NbPS (for Nb-P) was studied experimentally, and its bond length equals 2.58 Å.